BaGa₂SiS₆
Band gap: 3.75 eV

InGaZnO₄
Band gap: 3.5 eV